Values from experiment

- Gd6Fe23 (incongruent): melting point (experimental) 1280 °C
- Eu (Im-3m, bcc): melting point (experimental) 822 °C
- Na2SO4(H2O)10 (mirabilite, incongruent, to anhydrous Na2SO4 and solution): melting point (experimental) 32.4 °C
- Mg3Hg (incongruent): melting point (experimental) 509 °C
- FeTiO3 (ilmenite): melting point (experimental) 1367 °C
- Cs3Yb(SO4)3 (R3c, rhombohedral, incongruent): melting point (experimental) 961 °C
- YI3: melting point (experimental) 997 °C
- Ca3Ti2O7 (incongruent, peritectic to liquid and CaTiO3): melting point (experimental) 1750 °C
- Pu2O3 (P-3m1, hexagonal La2O3 type): melting point (experimental) 2085 °C
- Sr3N2: melting point (experimental) 1027 °C
- Cs (bcc): melting point (experimental) 28.8 °C
- Ir3Ti (Pm-3m, L1_2): melting point (experimental) 2115 °C